Measured properties

InP ((110) face, n-type, clean UHV-cleaved surface, with Cr) by measurement -> Schottky barrier for electrons 0.45 eV
Si ((111) face, n-type, epitaxial type B, tentatively 8-fold interface, with CoSi2) by measurement -> Schottky barrier for electrons 0.67 eV
CdP2 (3.6e+17 carriers per cm³, n-type, electrochemically deposited metal, cleaved surface, with In) by measurement -> Schottky barrier for electrons 0.66 eV
SiC (P63mc, 6H, Si-face, bilayer graphene contact, thermal decomposition, with C) by measurement -> Schottky barrier for electrons 0.9 eV
Si (n-type, chemically treated surface, with Au) by measurement -> Schottky barrier for electrons 0.8 eV
In0.53Ga0.47As (with Ni) by measurement -> Schottky barrier for electrons 0.2 eV
CdP2 (2e+16 carriers per cm³, n-type, metal deposited in vacuum, cleaved surface, with Sb) by measurement -> Schottky barrier for electrons 0.94 eV
SiC (P63mc, film, (0001) face, 4H, n-type, as deposited, non-ideal diode (ideality factor 1.35), with Pd) by measurement -> Schottky barrier for electrons 1.18 eV
Ge (lowered by dopant segregation, ion implantation after germanidation; not the pristine interface, with NiGe) by measurement -> Schottky barrier for electrons 0.1 eV
SiO2 (amorphous, typical value, with Al) by measurement -> Schottky barrier for electrons 3.2 eV
Si (n-type, approximate, with Ti, 300 K) by measurement -> Schottky barrier for electrons 0.5 eV
GaP (with Ni, 300 K) by measurement -> Schottky barrier for electrons 1.27 eV
Si (n-type Si, with RhSi) by measurement -> Schottky barrier for electrons 0.75 eV
Si (n-type, with Pd, 300 K) by measurement -> Schottky barrier for electrons 0.75 eV
ZnSe (with In, 300 K) by measurement -> Schottky barrier for electrons 0.91 eV
GaN (5 nm metal film, annealed 450 C in N2, with Cr) by measurement -> Schottky barrier for electrons 0.29 eV
SiC (P63mc, 6H, n-type, annealed at 900 C, ideality 1.36, with Re) by measurement -> Schottky barrier for electrons 0.76 eV
SiC (P63mc, (0001) face, 6H, n-type, centre of local barrier distribution, diode with ideality factor 1.49, with Pd) by measurement -> Schottky barrier for electrons 1.268 eV
GaAs (film, 4e+14 carriers per cm³, n-type, control diode shielded from stray electrons, with Ti) by measurement -> Schottky barrier for electrons 0.83 eV
InP (n-type; average where reported values spread, with Pd, 300 K) by measurement -> Schottky barrier for electrons 0.41 eV
GaAs (as-deposited Al film contact, with Al) by measurement -> Schottky barrier for electrons 0.73 eV
GaAs (n-type, apparent barrier, annealed at 50 C, inhomogeneous interface, with Al) by measurement -> Schottky barrier for electrons 0.71 eV
Si ((111) face, n-type, type B epitaxial NiSi2, flat-band value, with NiSi2) by measurement -> Schottky barrier for electrons 0.79 eV
ZnO (ZnO on n+-Si, diode ideality factor 2.84, with Pd) by measurement -> Schottky barrier for electrons 0.66 eV
GaAs (n-type, with Ti, 300 K) by measurement -> Schottky barrier for electrons 0.82 eV
InP (n-type; same value quoted for several metals, with Ti) by measurement -> Schottky barrier for electrons 0.48 eV
ZnSe (vacuum cleaved, with Pt, 300 K) by measurement -> Schottky barrier for electrons 1.4 eV
SiO2 (amorphous, film, relative to Al barrier set at 3.2 eV, with Ni) by measurement -> Schottky barrier for electrons 3.6 eV
GaAs (n-type, NH4OH:H2O cleaned, contact annealed at 350 C, with Mn) by measurement -> Schottky barrier for electrons 0.8 eV
GaN (film, as-grown surface, with Ti) by measurement -> Schottky barrier for electrons 0.36 eV
Si ((001) face, laterally homogeneous, image-force corrected, with CrSi2) by measurement -> Schottky barrier for electrons 0.67 eV
Si (n-type, highest reported value, with Co, 300 K) by measurement -> Schottky barrier for electrons 0.81 eV